| compound | elastic constant C11 [GPa], measured |
|---|---|
| Fe3Al (Fm-3m, DO3) | 170.99 |
| Zr0.7Nb0.3 (Im-3m, bcc, 300 K) | 127.2 |
| KH2PO4 (KDP type) | 71.65 |
| MgO (800 K) | 268.2 |
| LiF (Fm-3m, NaCl type, 298 K) | 114.2 |
| PbS (298 K) | 113.9 |
| C (diamond, adiabatic, 298 K) | 1076 |
| CaO | 226 |